Measured properties

[experimental] Th (298 K): Young's modulus = 71 GPa